Measured properties

formula & method & monoclinic angle β [°] \\
\hline
Ca2FeReO6 (rock-salt-ordered double perovskite) & experiment & 90.07 \\